## Fe3Al2Si3O12 (almandine)
Lab-measured results
density: 4.3 g/cm³

## V5Al8
Lab-measured results
density: 4 g/cm³

## ZnS (F-43m, sphalerite, natural, 1.66 wt% Fe, 0.10 wt% Cd)
Lab-measured results
density: 4.1 g/cm³

## UCu2Sn (hexagonal)
Lab-measured results
density: 11 g/cm³